Experimental results

composition & method & linear thermal expansion coefficient [10⁻⁶/K] \\
\hline
Si (film, CVD coating on graphite) & experiment & 3.3 \\